{"formula": "U (α, 298 K)", "source": "measured", "elastic constant C66 [GPa]": 74.33}
{"formula": "La3Ga5.5Ta0.5O14 (langasite type)", "source": "measured", "elastic constant C66 [GPa]": 40.32}
{"formula": "SiO2 (coesite, 298 K)", "source": "measured", "elastic constant C66 [GPa]": 58.8}
{"formula": "Zr (P63/mmc, α)", "source": "measured", "elastic constant C66 [GPa]": 35.5}
{"formula": "CaWO4", "source": "measured", "elastic constant C66 [GPa]": 45.073}
{"formula": "LiNbO3 (constant electric field)", "source": "measured", "elastic constant C66 [GPa]": 72.977}
{"formula": "MgF2 (tetragonal, 298 K)", "source": "measured", "elastic constant C66 [GPa]": 95.5}
{"formula": "ZnO (P63mc, wurtzite)", "source": "measured", "elastic constant C66 [GPa]": 44.29}
{"formula": "SiO2 (β-quartz, 873 K)", "source": "measured", "elastic constant C66 [GPa]": 50}
{"formula": "PbMoO4 (wulfenite, 298 K)", "source": "measured", "elastic constant C66 [GPa]": 35.4}
{"formula": "Al6Si2O13 (mullite)", "source": "measured", "elastic constant C66 [GPa]": 79.9}
{"formula": "Ga (α-Ga)", "source": "measured", "elastic constant C66 [GPa]": 40.3}
{"formula": "CaMoO4 (I41/a, powellite, 298 K)", "source": "measured", "elastic constant C66 [GPa]": 45.8}
{"formula": "BaSO4 (barite, 308 K)", "source": "measured", "elastic constant C66 [GPa]": 27.04}
{"formula": "GaN (P63mc, wurtzite)", "source": "measured", "elastic constant C66 [GPa]": 123}
{"formula": "Al2O3 (trigonal (rhombohedral))", "source": "measured", "elastic constant C66 [GPa]": 167.2}
{"formula": "Mg1.8Fe0.2SiO4 (olivine, 300 K)", "source": "measured", "elastic constant C66 [GPa]": 78.29}
{"formula": "CdS (300 K)", "source": "measured", "elastic constant C66 [GPa]": 16.3}
{"formula": "TiO2 (rutile)", "source": "measured", "elastic constant C66 [GPa]": 189.4}
{"formula": "FeSO4(H2O)7 (monoclinic, unique axis along z)", "source": "measured", "elastic constant C66 [GPa]": 5.6}
{"formula": "Si3N4 (β)", "source": "measured", "elastic constant C66 [GPa]": 119}
{"formula": "HIO3 (orthorhombic, 298 K)", "source": "measured", "elastic constant C66 [GPa]": 17.36}
{"formula": "HgIn2Te4 (I-42m, defect stannite)", "source": "measured", "elastic constant C66 [GPa]": 24.1}
{"formula": "NH4H2PO4 (tetragonal, 298 K)", "source": "measured", "elastic constant C66 [GPa]": 6.02}